Researchers measured Cu2(AsO4)(OH) (olivenite, calculated from X-ray cell) and found that its density is 4.6 g/cm³.
When Cu2SiS3 (tetragonal, low-temperature modification, from X-ray cell) is measured, the density is 3.9 g/cm³.
When PbMoO4 (I41/a, scheelite) is measured, the density is 6.8 g/cm³.
When (NH4)4CdCl6 (298 K) is measured, the density is 2 g/cm³.
When ZrSiO4 (tetragonal, 298 K) is measured, the density is 4.6 g/cm³.
Researchers measured Yb2S3 (P63cm, ε) and found that its density is 6.2 g/cm³.
When AgNO3 (specific gravity) is measured, the density is 4.3 g/cm³.
Researchers measured MgSiO3 (akimotoite) and found that its density is 3.8 g/cm³.